{"formula": "Bi6Cu2Se3.4Br0.6O6 (polycrystal)", "source": "lab-measured", "transverse speed of sound [m/s]": 1561}
{"formula": "BN (F-43m, zinc blende, orientational average)", "source": "lab-measured", "transverse speed of sound [m/s]": 11200}
{"formula": "SiO2 (quartz, shear horizontal, AT-cut, Z' propagating, along Z' in AT-cut plate)", "source": "lab-measured", "transverse speed of sound [m/s]": 5099}
{"formula": "Be (polycrystal, hcp)", "source": "lab-measured", "transverse speed of sound [m/s]": 8342}
{"formula": "Pb0.96Mn0.04Te", "source": "lab-measured", "transverse speed of sound [m/s]": 1540}
{"formula": "Al", "source": "lab-measured", "transverse speed of sound [m/s]": 3112}
{"formula": "Cu0.706Zn0.294 (brass, 70 Cu 30 Zn by weight)", "source": "lab-measured", "transverse speed of sound [m/s]": 2110}
{"formula": "Sr (Fm-3m, α (Cu type, fcc))", "source": "lab-measured", "transverse speed of sound [m/s]": 1520}
{"formula": "Bi6Cu2Se3.2Br0.8O6 (polycrystal)", "source": "lab-measured", "transverse speed of sound [m/s]": 1633}
{"formula": "Be (isotropic, derived from tabulated elastic moduli)", "source": "lab-measured", "transverse speed of sound [m/s]": 8880}
{"formula": "Ti (P63/mmc, hcp)", "source": "lab-measured", "transverse speed of sound [m/s]": 2920}
{"formula": "SiO2 (quartz, AC-cut, thickness shear mode, along AC-cut plate normal)", "source": "lab-measured", "transverse speed of sound [m/s]": 3300}
{"formula": "Th (Fm-3m, fcc)", "source": "lab-measured", "transverse speed of sound [m/s]": 1630}
{"formula": "SiO2 (quartz, polarised parallel to X, along AC cut normal)", "source": "lab-measured", "transverse speed of sound [m/s]": 3317}
{"formula": "Pt (polarised along [1-10], along [110])", "source": "lab-measured", "transverse speed of sound [m/s]": 1498}
{"formula": "Zn4Si2O7(OH)2(H2O) (hemimorphite, single observed shear mode, near a-b plane; along = direction cosines, along [-0.674,-0.738,0.035], 298 K)", "source": "lab-measured", "transverse speed of sound [m/s]": 2401}